When TlMnCl3 (298 K) is measured, the density is 4.856 g/cm³. When TiCl2 (C6) is measured, the density is 3.13 g/cm³. When Fe0.560Mg0.440SO4(H2O)7 (monoclinic, 293.65 K) is measured, the density is 1.807 g/cm³. Researchers measured SiO2 (crystalline, not amorphous) and found that its density is 2.65 g/cm³. Researchers measured NpF3 (hexagonal) and found that its density is 9.12 g/cm³. When ZnCO3 (smithsonite) is measured, the density is 4.4 g/cm³. When BN (E-BN (explosion phase)) is measured, the density is 2.5 g/cm³. When Al2SiO5 (Pnma, sillimanite, 298 K) is measured, the density is 3.247 g/cm³. Researchers measured LiTaO3 (powder, 293 K) and found that its density is 7.35 g/cm³. When Ag2Ba6MnSn4S16 (cubic) is measured, the density is 4.349 g/cm³. Researchers measured NiSO4(H2O)6 (tetragonal, relative density, water = 1) and found that its density is 2.07 g/cm³. When CaAl2Si2O8 (P-1, anorthite, specific gravity of mineral) is measured, the density is 2.76 g/cm³. When RbAuCl4 (C2/c) is measured, the density is 3.95 g/cm³. Researchers measured Pb2Cu(AsO4)(CrO4)(OH) (P21/c, fornacite, measured specific gravity) and found that its density is 6.27 g/cm³. When B6Si (specific gravity) is measured, the density is 2.47 g/cm³. When Hg (solid) is measured, the density is 14.2 g/cm³. When CdF2 (Fm-3m, fluorite, 295 K) is measured, the density is 6.386 g/cm³. Researchers measured U (γ, bcc, calculated from lattice constants, 1078 K) and found that its density is 18.06 g/cm³. Researchers measured Nb3Al and found that its density is 7.3 g/cm³. Researchers measured Li3P (hexagonal, 298 K) and found that its density is 1.43 g/cm³. When In (bulk metal) is measured, the density is 7.3 g/cm³. Researchers measured Nd3Si1.25Se7 (hexagonal) and found that its density is 5.9166 g/cm³. Researchers measured V3Si (cubic) and found that its density is 5.74 g/cm³. Researchers measured CoS2 (Pa-3, pyrite type, X-ray density) and found that its density is 4.811 g/cm³.